Experimental results

[experimental] HgSe (tiemannite): melting point = 795 °C
[experimental] Mo2BC (orthorhombic, approximate, without decomposition): melting point = 2800 °C
[experimental] SF6 (under pressure, sublimes at 1 atm): melting point = -51 °C
[experimental] LiAl5O8: melting point = 1980 °C
[experimental] Ca(PO3)2: melting point = 975 °C
[experimental] WCl5: melting point = 242 °C
[experimental] Ga (approximate): melting point = 29 °C
[experimental] Bi2S3: melting point = 767 °C
[experimental] NH3 (solid, at 45.57 mm Hg): melting point = -78 °C
[experimental] Co3Si (incongruent (peritectic)): melting point = 1210 °C
[experimental] Tl4GeS4: melting point = 404 °C
[experimental] Al6Si2O13 (mullite, incongruent, onset of gradual melting): melting point = 1890 °C
[experimental] Fe2Ge: melting point = 1180 °C
[experimental] TiN (in N2): melting point = 2950 °C
[experimental] K2TaF7: melting point = 771 °C
[experimental] ZnSe: melting point = 1520 °C